Laboratory data

As measured, SiO2 (Fd-3m, β-cristobalite) is found to have a melting point of 1700 °C. As measured, KAlSi3O8 (potassium feldspar, monoclinic, incongruent) is found to have a melting point of 1150 °C. As measured, KMnF3 (pyrohydrolysis excluded) is found to have a melting point of 973 °C. As measured, Dy (β, bcc) is found to have a melting point of 1410 °C. Fe48S52 (pyrrhotite) was studied experimentally, and its melting point equals 1190 °C. As measured, NaCl is found to have a melting point of 810 °C. As measured, BeCl2 is found to have a melting point of 413 °C. YF3 (Pnma, YF3 type) was studied experimentally, and its melting point equals 1160 °C. LiNO3 was studied experimentally, and its melting point equals 253 °C. Sc2SiO5 (C2/c, monoclinic C2/c) was studied experimentally, and its melting point equals 1920 °C. RuO4 was studied experimentally, and its melting point equals 26 °C. KAg(NO3)2 was studied experimentally, and its melting point equals 135 °C.